Measured properties

Eu was studied experimentally, and its melting point equals 828 °C.